composition, source, unit cell
"Cd2Re2O7 (Fd-3m, pyrochlore)", measured, a = 10.219 Å
"CaSO4(H2O)0.52 (hexagonal, doubled a axis, Z = 24)", measured, "a = 13.865 Å, c = 12.718 Å"
"SrCuF4 (I4/mcm, KBrF4 type)", measured, "a = 5.643 Å, c = 10.672 Å"
"Na6K2(Al6Si6O24)(SO4)(H2O)2 (pitiglianoite, hexagonal supercell)", measured, a = 22.121 Å
KYbP4O12(H2O)6, measured, "a = 8.611 Å, b = 11.977 Å, c = 14.835 Å"
(PNCl2)4 (P42/n), measured, "a = 10.79 Å, c = 5.93 Å"
"GeSe0.775Te0.225 (hexagonal, 648 K)", measured, "a = 3.828 Å, c = 15.7 Å"
"CsMnF4 (P4/nmm, TlAlF4-derived layer structure)", measured, "a = 7.94 Å, c = 6.34 Å"
"SiP (SiP type, orthorhombic)", measured, a = 3.54 Å
BaMnFeF7 (BaMnFeF7 type), measured, "a = 5.532 Å, b = 10.98 Å, c = 9.183 Å"
"PtMnSb (F-43m, C1_b half-Heusler)", measured, a = 6.2 Å
"ThAs (Fm-3m, NaCl type)", measured, a = 5.978 Å
"Ba (bcc, 298 K)", measured, a = 5.01 Å
Ba14CaN6Na17 (293 K), measured, "a = 11.142 Å, b = 12.065 Å, c = 13.725 Å"
"GaN (P63mc, film, wurtzite, compressively strained c-oriented MOCVD film on sapphire)", measured, c = 5.187 Å
P4W16O56, measured, "a = 5.294 Å, b = 6.553 Å, c = 29.7 Å"